Reported measurements

- Pd (quasi-isotropic, 298 K): transverse speed of sound (lab-measured) 1.958 km/s
- Na0.47Ca0.53Al1.53Si2.47O8 (plagioclase, displacement along [0-11], along [011]): transverse speed of sound (lab-measured) 4.76 km/s
- ThO2 (Fm-3m, polycrystal, fluorite): transverse speed of sound (lab-measured) 3.12 km/s
- ZnO: transverse speed of sound (lab-measured) 2.95 km/s